Laboratory data

- InAs0.91Sb0.09 (F-43m, zinc-blende, 298 K): elastic constant C44 (measured) 38.7 GPa
- Ni (fcc, 0 K): elastic constant C44 (measured) 131.7 GPa